Measured properties

- PbWO4 (I41/a, powder, scheelite, 623 K): unit cell (measured) a = 5.477 Å, c = 12.133 Å
- LaZn0.5Ru0.5O3 (perovskite, pseudocubic subcell, cube root of volume per formula unit): unit cell (measured) a = 3.985 Å